Al (80 K) by measurement -> shear modulus 29 GPa
Pt0.749Rh0.251 (polycrystal, wire, 492 K) by measurement -> shear modulus 63 GPa